Laboratory data

By experiment, one obtains for AuCd (for Au, 573 to 863 K) an activation energy of diffusion of 116.8 kJ/mol. By experiment, one obtains for Fe (α, for Ag, 1053 to 1173 K) an activation energy of diffusion of 259 kJ/mol. Measurements on TiO2 (for Ti, 1470 to 1783 K) yield an activation energy of diffusion of 250.8 kJ/mol. Measurements on V (for C, 435 K) yield an activation energy of diffusion of 114.2 kJ/mol. Measurements on Pb0.497Tl0.503 (polycrystal, for Tl, 479 to 596 K) yield an activation energy of diffusion of 94.3 kJ/mol. Measurements on Al0.9639Cu0.0157Zn0.0204 (polycrystal, for Zn, 754 to 855 K) yield an activation energy of diffusion of 116.3 kJ/mol. By experiment, one obtains for Tl (alpha, for Tl, along c, 420 to 500 K) an activation energy of diffusion of 95.8 kJ/mol. By experiment, one obtains for InSb (for Li, 770 K) an activation energy of diffusion of 27 kJ/mol. By experiment, one obtains for Ni (Arrhenius fit to measured D, for Cu, 1048 to 1323 K) an activation energy of diffusion of 254.39 kJ/mol. Measurements on Fe (for Cu, 1073 to 1323 K) yield an activation energy of diffusion of 238.6 kJ/mol. Measurements on UO2 (for O) yield an activation energy of diffusion of 151 kJ/mol. By experiment, one obtains for Co0.9478Mn0.0522 (polycrystal, 1141 K to Curie temperature, for Mn) an activation energy of diffusion of 268.4 kJ/mol.